compound & method & bond length [Å] \\
\hline
Ca2MgSi2O7 (akermanite, tetrahedral Mg site, for Mg-O) & experiment & 1.9 \\
MnB2 (P6/mmm, AlB2 type, for Mn-B) & experiment & 2.3 \\
In2Se3 (α', rhombohedral 15-layer, tetrahedral In, for In-Se) & experiment & 2.7 \\
Ru7B3 (P63mc, mean distance, for Ru-Ru) & experiment & 2.8 \\
Al2SiO5 (Pnma, sillimanite, tetrahedral Si site, for Si-O) & experiment & 1.6 \\
BaS5O6(H2O)2 (orthorhombic, central S-S bonds, for S-S) & experiment & 2 \\
KZnF3 (for Zn-F) & experiment & 2 \\
UO2 (Fm-3m, fluorite type, for U-O) & experiment & 2.4 \\
Ti4O7 (average over Ti(3)O6 octahedron, for Ti-O, 120 K) & experiment & 2 \\
Li3GaN2 (Ia-3, fluorite-derived, mean over 4 neighbours, for Ga-N) & experiment & 1.9 \\
AuAg3Te2 (petzite, shortest, for Ag-Ag) & experiment & 3.1 \\
RbAl(SO4)2(H2O)12 (6-coordinate Rb, to water oxygen, for Rb-O) & experiment & 3.1 \\